Measured properties

compound	static permittivity (measured)
Al2O3 (ceramic, 99.9% Al2O3, at 1 MHz, 298 K)	9.8
ZrO2 (tetragonal, average over directions)	34.5
SiC (at microwave frequency)	10.4
GaPO4 (constant stress, along c)	6.6